Experimental results

In the laboratory, KAlSi3O8 (C2/m, orthoclase, specific gravity of mineral) shows a density of 2.56 g/cm³.